Reported measurements

Al2O3 (α, high-temperature limit) by measurement -> Grüneisen parameter 1.32